Experimental results

Experiments find that SrTiO3 (synthetic) has a density of 5.13 g/cm³.